Experimental results

CsBr (isothermal, converted from adiabatic, 77 K) was studied experimentally, and its elastic constant C12 equals 9.78 GPa.